Experimental results

- In0.09Ga0.91Sb (film, 3.2e+15 carriers per cm³, n-type LPE layer, temperature not stated in table): electron mobility (experimental) 4900 cm²/(V s)
- Si (film, 1.2e+16 carriers per cm³, n-type, sputter epitaxial film after forming gas anneal at 1000 C, Hall): electron mobility (experimental) 1000 cm²/(V s)
- SiC (4H, at doping of 1e16 cm-3, 298 K): electron mobility (experimental) 800 cm²/(V s)
- Ge0.07GaN (P63mc, film, 2.1e+17 carriers per cm³, wurtzite, n-type, polycrystalline, sputtered at 200 C, 120 W, Hall): electron mobility (experimental) 17 cm²/(V s)